Measured properties

Ta (polycrystal, 50 mN load) | measured | nanoindentation hardness 1.74 GPa
Al (polycrystal, 120 mN load) | measured | nanoindentation hardness 0.66 GPa
Al0.1CoCrFeNi | measured | nanoindentation hardness 1.83 GPa
Cu (deep indents at high load) | measured | nanoindentation hardness 0.55 GPa
Ni (film, electrodeposited at 4 A/dm2, no CNT) | measured | nanoindentation hardness 3.1 GPa
Fe3O4 (Fd-3m, (100) face, magnetite, contact depth 25-150 nm, natural crystal) | measured | nanoindentation hardness 10.3 GPa
Bi0.9Gd0.1FeO3 (film, pseudo-cubic, polycrystalline film, averaged over 60-90 nm depth) | measured | nanoindentation hardness 8.3 GPa
CaCO3 (film, vaterite, biomimetic prismatic-type thin film) | measured | nanoindentation hardness 2.2 GPa
C (diamond, industrial diamond, 200 mN load, nearly elastic contact) | measured | nanoindentation hardness 108.5 GPa
TaON (film, reactive magnetron sputtered coating on stainless steel) | measured | nanoindentation hardness 7.5 GPa
TiN (film, cubic, pulsed laser deposited at 600 °C) | measured | nanoindentation hardness 30 GPa
SiO2 (P3221, (01-11) face, α-quartz, cube corner tip, 5000 uN load) | measured | nanoindentation hardness 17.4 GPa
CoCrFeNiCu (film, fcc, magnetron sputtered coating) | measured | nanoindentation hardness 7.3 GPa
SiC (F-43m, film, 3C, polished, 200 uN load, 298 K) | measured | nanoindentation hardness 24.5 GPa
NbN (film, mixed fcc and hcp phases, sputtered, 298 K) | measured | nanoindentation hardness 29 GPa
Ti3Al0.8Sn0.2C2 (polycrystal, within single grains, limiting value at large depth) | measured | nanoindentation hardness 10.2 GPa